Reported measurements

[experimental] Ni2.07Mn0.93Ga (Fm-3m, polycrystal, austenite, L2_1, 350 K): unit cell = a = 5.832 Å